Values from experiment

| formula | unit cell, measured |
|---|---|
| NaV2(PO4)3 (R-3c, NASICON, rhombohedral) | a = 8.43 Å, c = 21.48 Å |
| UNb3O10 | a = 7.38 Å, b = 12.79 Å, c = 15.96 Å |